Values from experiment

formula	Vickers hardness (measured) [kgf/mm²]
Cr3C2	2150
Ba8Ni3.8Si42.2 (Pm-3n, clathrate-I)	766
Ni3Ta (δ, grains in as-solidified Ni-Al-Ta alloy, approximate)	650
AgSbS2 (miargyrite)	110